## LiKMoO4
Measured results
melting point: 570 °C

## CdTeO3
Measured results
melting point: 695 °C